composition	band gap (experimental) [eV]
CdS (F-43m, zincblende, 4 K)	2.55
P (bulk phosphorene (black phosphorus), bulk, 298 K)	0.3
SnS	1.1
Na2CdSn3S8	2.14
Sr3Ir2O7 (charge gap, approximate)	0.18
La4CaTi5O17 ((110) layered perovskite)	3.8
ZnSnSb2 (zincblende, 298 K)	0.4
GaAs0.6P0.4	1.82
ZnSe (free-standing bulk, direct at zone centre)	2.6
Gd2O3 (approximate)	5.3
LaZnAsO (approximate)	1.5
ZrS2 (indirect)	1.68